Values from experiment

Co(NH3)6(PF6)3 | lab-measured | unit cell a = 11.68 Å